Task: give the experimental result for ZnO (P63mc, wurtzite, direct, 298 K).
Answer: band gap 3.4 eV

Q: What band gap has been measured for Mg2Sn (indirect)?
A: 0.4 eV.